compound	refractive index (measured)
TiO2 (amorphous, film, at 550 nm, ion beam sputtered, oxygen pressure 4e-5 torr, as deposited)	2.471
C (amorphous, at 500 nm, elemental carbon from combustion (soot))	1.82
C (Fd-3m, at 396 nm, diamond, 289 K)	2.4648
KAl3Si3O10(OH)2 (at 589 nm, muscovite, greatest principal value)	1.603
NaCl (Fm-3m, at 8840 nm, rock salt)	1.502
AlPO4 (at 589 nm, cristobalite type)	1.465
ZnS (film)	2.2
La3Ga5SiO14 (typical value, along c)	1.91
(K2CO3)2(H2O)3 (at 589 nm, greatest principal value)	1.51
Ca(NO3)2(H2O)4 (at 589 nm, monoclinic, middle principal value, 298 K)	1.498
InP (at 225.4 nm)	1.426
SiO2 (at 1541.4 nm, hexagonal, along c, 291 K)	1.5363
Mg3Pr2(NO3)12(H2O)24 (at 589 nm, hexagonal, in the basal plane)	1.5255
Zn12(UO2)Ca(CO3)3(OH)22(H2O)4 (at 589 nm, znucalite, greatest principal value)	1.621
TiO2 (film, at 550 nm, crystalline film, substrate 220 C)	2.3
RbH2PO4 (at 632.8 nm, along c, 298 K)	1.4775
K4CdCl6 (at 589 nm, greatest principal value)	1.5907
FeCO3 (at 589 nm, siderite, along c)	1.63
AlAs (at 1064 nm, 300 K)	2.9383
Mg3B7O13Cl (boracite, mean of principal indices)	1.67
KNbO3 (at 1064 nm, orthorhombic, middle principal value, 293 K)	2.2195
H1.07Ti1.73O3.95(H2O)0.5 (powder, at 589 nm, layered titanate, 293 K)	2.3
TiO2 (P42/mnm, rutile, rounded value)	2.7
NaBa3Mn4Si6O19(OH)3 (Pnma, at 578 nm, strakhovite, greatest principal value)	1.871